Laboratory data

Q: What refractive index has been measured for Ni (at 2250 nm)?
A: 3.95.